composition & method & Young's modulus [GPa] \\
\hline
TlBr0.42I0.58 (CsCl type) & experiment & 15.85 \\
Ag (unannealed, 258 K) & experiment & 76.49 \\
MgAl2O4 ((100) face, spinel) & experiment & 286.2 \\
Cu (fcc, along [110]) & experiment & 130.3 \\